formula, source, elastic constant C11 [GPa]
Mg (hexagonal), measured, 56
MgO (293 K), measured, 298
"MgO (periclase, 298 K)", measured, 297
"NH4Cl (solid, 290 K)", measured, 38
"Au (cubic, 298 K)", measured, 186
RbI (300 K), measured, 26
NaClO3 (298 K), measured, 49
Ni (300 K), measured, 245